Experiment gives BeCo (Pm-3m, CsCl type, for Be-Co) a bond length of 2.3 Å. Experiments find that MnF3 (C2/c, shortest of three distances in distorted octahedron, for Mn-F) has a bond length of 1.8 Å.